{"formula": "LiNbO3 (from thickness vibration mode, 298 K)", "source": "measured", "piezoelectric coefficient d15 [pC/N]": 66.7}
{"formula": "ZnS (hexagonal)", "source": "measured", "piezoelectric coefficient d15 [pC/N]": -2.8}
{"formula": "Ba0.92Ca0.08TiO3 (ceramic, poled ceramic, 298 K)", "source": "measured", "piezoelectric coefficient d15 [pC/N]": 228}
{"formula": "LiH3(SeO3)2 (298 K)", "source": "measured", "piezoelectric coefficient d15 [pC/N]": -46.6}
{"formula": "LiTaO3 (trigonal (3m))", "source": "measured", "piezoelectric coefficient d15 [pC/N]": 26}
{"formula": "ZnO (Li-doped, high resistivity, 800 C annealed)", "source": "measured", "piezoelectric coefficient d15 [pC/N]": -11.34}
{"formula": "K2.89Li1.55Nb5.11O15 (tetragonal)", "source": "measured", "piezoelectric coefficient d15 [pC/N]": 68}
{"formula": "Pb(Zr0.52Ti0.48)O3 (ceramic, perovskite, poled, 298 K)", "source": "measured", "piezoelectric coefficient d15 [pC/N]": 494}
{"formula": "LiNbO3", "source": "measured", "piezoelectric coefficient d15 [pC/N]": 73}
{"formula": "LiNbO3 (298 K)", "source": "measured", "piezoelectric coefficient d15 [pC/N]": 73.7}
{"formula": "AlN (P63mc, wurtzite, 298 K)", "source": "measured", "piezoelectric coefficient d15 [pC/N]": 4}
{"formula": "Pb(Mg0.3333Nb0.6667)0.67Ti0.33O3 ([001]-poled, multidomain, effective 4mm symmetry, 298 K)", "source": "measured", "piezoelectric coefficient d15 [pC/N]": 146}